When LiBr (Fm-3m, rocksalt, isothermal, from compiled elastic constants, 298 K) is measured, the bulk modulus is 24 GPa.
When FeSiO3 (ferrosilite, orthorhombic pyroxene, adiabatic, isotropic average, 298 K) is measured, the bulk modulus is 101 GPa.
When MnO (Fm-3m, manganosite, adiabatic, 298 K) is measured, the bulk modulus is 149 GPa.
Researchers measured HfGeO4 and found that its bulk modulus is 242 GPa.
Researchers measured InP (4-coordinate) and found that its bulk modulus is 76 GPa.
When Be (P63/mmc, hcp, annealed, 298 K) is measured, the bulk modulus is 110 GPa.
Researchers measured Fe2SiO4 (Pnma, olivine, isothermal, Hill average of single-crystal constants, 298 K) and found that its bulk modulus is 137 GPa.
Researchers measured Pb (adiabatic, 293 K) and found that its bulk modulus is 45 GPa.